{"formula": "Pb2MnNbO6 (perovskite)", "source": "experimental", "magnetic order": "antiferromagnetic"}
{"formula": "PuSb", "source": "experimental", "magnetic order": "ferromagnetic"}
{"formula": "Nd2Co12P7 (ground state, Nd sublattice antiparallel to Co sublattice)", "source": "experimental", "magnetic order": "antiferromagnetic"}
{"formula": "Ge0.92Mn0.08Te (polycrystal, 1.5e+21 carriers per cm³, rhombohedrally distorted NaCl)", "source": "experimental", "magnetic order": "ferromagnetic"}
{"formula": "Fe2O3 (maghemite (γ, defect spinel))", "source": "experimental", "magnetic order": "ferrimagnetic"}
{"formula": "Ni3Pt (fcc, atomically disordered)", "source": "experimental", "magnetic order": "ferromagnetic"}
{"formula": "Mn0.39Zn0.61F2", "source": "experimental", "magnetic order": "antiferromagnetic"}
{"formula": "CeIr(In0.925Cd0.075)5", "source": "experimental", "magnetic order": "antiferromagnetic"}
{"formula": "Mn(Mn(CN)6)", "source": "experimental", "magnetic order": "ferrimagnetic"}
{"formula": "TbPd3S4", "source": "experimental", "magnetic order": "antiferromagnetic"}
{"formula": "Y2BaCuO5 (Pnma, 211-phase, orthorhombic Pbnm)", "source": "experimental", "magnetic order": "antiferromagnetic"}
{"formula": "KCuF3 (linear chain antiferromagnet)", "source": "experimental", "magnetic order": "antiferromagnetic"}